compound	elastic constant C11 (experimental) [GPa]
Ag3AsS3 (proustite, 293 K)	57
Y (hexagonal, 200 K)	80.3
Ag (adiabatic, 0 K)	131.5
TlBr (450 K)	33.95
Li (Im-3m, A2, adiabatic, 298 K)	13.1
MgO (298 K)	296
Fe (Im-3m, bcc, 298 K)	234
In (300 K)	45.35
Pd (80 K)	232.79
Al (Fm-3m, fcc, 298 K)	106.8
Si (Fd-3m, diamond structure)	167.4
V2O3 (high-temperature metallic phase, 273 K)	256